Measured properties

| compound | refractive index, experimental |
|---|---|
| GaSb (at 3500 nm) | 3.819 |
| SiC (at 1064.2 nm, hexagonal, in the basal plane, 298 K) | 2.583 |
| SmCl3(H2O)6 (P2/c, at 589 nm, least principal value) | 1.564 |
| HfO2 (film, sputtered film, visible range) | 2 |